Reported measurements

[lab-measured] Y3Sc2Ga3O12 (Ia-3d, garnet, lightly Cr,Nd-doped): unit cell = a = 12.42 Å
[lab-measured] V3Ge (Pm-3n, A15): unit cell = a = 4.78 Å
[lab-measured] VFe (tetragonal): unit cell = a = 8.95 Å, c = 4.62 Å
[lab-measured] Sc(NO3)3(H2O)3 (monoclinic): unit cell = a = 12.12 Å, b = 13.46 Å, c = 5.88 Å
[lab-measured] Pt2Al3 (P-3m1, Ni2Al3 type): unit cell = a = 4.208 Å, c = 5.172 Å
[lab-measured] Mn3Zn0.96N (polycrystal, M_PTE antiferromagnetic, tetragonal, magnetic cell, 2 x cubic a, 80 K): unit cell = c = 7.773 Å
[lab-measured] FeAlPO5 (monoclinic): unit cell = a = 7.123 Å
[lab-measured] Ni3C (R-3c): unit cell = a = 4.553 Å, c = 12.92 Å
[lab-measured] Rb3Lu2Br9 (R-3c, powder, Cs3Tl2Cl9 type): unit cell = a = 13.318 Å, c = 19.163 Å
[lab-measured] MnHg (β, tetragonal): unit cell = a = 3.298 Å
[lab-measured] Pb9Sb8S21 (semseyite, monoclinic): unit cell = c = 24.589 Å
[lab-measured] AlPd (Pm-3m, CsCl type, high-temperature phase): unit cell = a = 3.036 Å
[lab-measured] Ca10(PO4)6F0.5Cl1.5 (powder, apatite): unit cell = a = 9.582 Å, c = 6.827 Å
[lab-measured] Hf2Rh (Fd-3m, Ti2Ni type): unit cell = a = 12.324 Å
[lab-measured] Ta5Si3 (T2, tetragonal): unit cell = a = 6.516 Å
[lab-measured] Na0.49Ca0.51Al1.51Si2.49O8 (plagioclase (labradorite, low)): unit cell = a = 8.18 Å, b = 12.859 Å, c = 7.112 Å
[lab-measured] LaCuSO (P4/nmm, ZrCuSiAs type): unit cell = a = 3.993 Å, c = 8.553 Å
[lab-measured] Hg0.9W0.1Ba2CaCu2O6.2 (1212): unit cell = a = 3.864 Å, c = 12.685 Å
[lab-measured] Zn0.84Mg0.16SO4(H2O)4 (boyleite): unit cell = a = 5.95 Å, b = 13.6 Å, c = 7.96 Å
[lab-measured] ScB12 (ScB12 type, tetragonal, 298 K): unit cell = a = 5.22 Å, c = 7.34 Å
[lab-measured] ZnF2 (P42/mnm, rutile type): unit cell = c = 3.12 Å
[lab-measured] SmNiB4 (I4/mmm, 298 K): unit cell = a = 7.627 Å, c = 8.601 Å
[lab-measured] BaFe(CN)5NO(H2O)3: unit cell = a = 7.62 Å, b = 19.394 Å, c = 8.631 Å
[lab-measured] La3B2N4 (orthorhombic): unit cell = b = 6.414 Å
[lab-measured] Ba3NiO4: unit cell = a = 7.86 Å, c = 16.52 Å
[lab-measured] Na3.55K0.11Ca1.99Mg0.03Sr0.02Ba0.03Al8.17Fe0.06Si39.90O96(H2O)28.42 (mordenite, natural hydrated mineral, analysed composition): unit cell = a = 18.125 Å, b = 20.467 Å, c = 7.519 Å
[lab-measured] NbGe2 (P6222, CrSi2 type): unit cell = a = 4.966 Å
[lab-measured] PrMn4Al8 (I4/mmm, CeMn4Al8 type): unit cell = a = 8.962 Å, c = 5.143 Å
[lab-measured] B (hexagonal cell, 111 atoms): unit cell = a = 10.927 Å, c = 23.81 Å
[lab-measured] MoNb: unit cell = a = 3.213 Å
[lab-measured] Nb3Au0.5Rh0.5 (Pm-3n, polycrystal, W3O type (cP8)): unit cell = a = 5.169 Å
[lab-measured] CsGaHP3O10 (monoclinic, first of two monoclinic modifications): unit cell = a = 8.843 Å, b = 4.952 Å, c = 11.084 Å